Measured properties

composition	unit cell (experimental)
TiO (Fm-3m, NaCl type, at 1:1 composition, vacancies on both sublattices)	a = 4.18 Å
CaMn3FeSi5O15 (ferrorhodonite, natural sample, slightly off ideal composition)	a = 6.677 Å, b = 7.675 Å, c = 11.803 Å
KHoS2 (R-3m, NaFeO2 type)	a = 4.01 Å, c = 21.8 Å
Cd4GeSe6 (monoclinic)	c = 12.802 Å
Ce (Fm-3m, α, fcc, phase not stable at room temperature, measurement temperature unclear)	a = 4.85 Å
Sr(In0.5Re0.5)O3 (Fm-3m, (NH4)3FeF6 type)	a = 8.071 Å
Ca3SiO5 (R3m, R, stabilised with Sr)	a = 7.057 Å, c = 24.974 Å
GeTe (GeTe(I), NaCl type (distorted), high-temperature modification)	a = 6 Å
TiB2	a = 3.026 Å, c = 3.213 Å
Mg2Ho (P63/mmc, MgZn2 type)	a = 6.011 Å
PrSF (P4/nmm, powder, PbFCl type)	a = 3.96 Å
Mg0.9Ni0.1Al2O4 (Fd-3m, spinel)	a = 8.085 Å